Researchers measured DyFe2Si2 (I4/mmm, ThCr2Si2 type, for Si-Si) and found that its bond length is 2.587 Å.
Researchers measured Lu3Ga5O12 (Ia-3d, garnet, shorter of the two dodecahedral-site bond lengths, for Lu-O) and found that its bond length is 2.303 Å.
When FeTiNdO5 (Pbam, average over octahedral 4f site, shared by Fe and Ti, for Fe-O) is measured, the bond length is 2.11 Å.
Researchers measured RuAs2 (Pnnm, marcasite/loellingite type, four of the six cation-anion bonds, for Ru-As, 298 K) and found that its bond length is 2.468 Å.